Experimental results

Cu0.980Sn0.020 (film, electrodeposited, 3.7 wt% Sn) by measurement -> microindentation hardness 183 kgf/mm²
Mo2C (β, L'3) by measurement -> microindentation hardness 1500 kgf/mm²
NiAsS (gersdorffite, natural mineral, mean value) by measurement -> microindentation hardness 698 kgf/mm²
Cu2GeSe3 by measurement -> microindentation hardness 391 kgf/mm²
NbSi2 (hexagonal) by measurement -> microindentation hardness 700 kgf/mm²
Ni3Nb (δ, lamella in Ni3Al-Ni3Nb eutectic, may dissolve slight Al) by measurement -> microindentation hardness 620 kgf/mm²
Al2O3 (298 K) by measurement -> microindentation hardness 3000 kgf/mm²
TiC (film, reactively evaporated, deposited at 730 C, 298 K) by measurement -> microindentation hardness 2955 kgf/mm²
AgGe2P3 (polycrystal, body-centred cubic) by measurement -> microindentation hardness 730 kgf/mm²
VC (fcc) by measurement -> microindentation hardness 2950 kgf/mm²
VC0.82 (load 50 g) by measurement -> microindentation hardness 2290 kgf/mm²
NbB2 by measurement -> microindentation hardness 2600 kgf/mm²